Laboratory data

compound	Young's modulus (measured) [GPa]
Pt (293 K)	173.2
Ag (bonding wire)	76
GaAs	119
TiAl (polycrystal, stoichiometric binary, 298 K)	176